Values from experiment

By experiment, one obtains for C ((100) face, diamond, B-doped, hydrogen-terminated) an electron affinity of -0.5 eV.
Measurements on ZnS yield an electron affinity of 4 eV.
Measurements on GaSb ((110) face) yield an electron affinity of 4.06 eV.
Measurements on Si (p-type) yield an electron affinity of 4.05 eV.